LiIn (β-brass type, high-pressure phase, zero-pressure value from compression data) was studied experimentally, and its bulk modulus equals 46 GPa.
MgAl2O4 (isothermal, isotropic average from single-crystal moduli, 1000 K) was studied experimentally, and its bulk modulus equals 184.4 GPa.
W (body-centered cubic) was studied experimentally, and its bulk modulus equals 323.2 GPa.
As measured, Mg2SiO4 (adiabatic, isotropic average, 700 K) is found to have a bulk modulus of 121.9 GPa.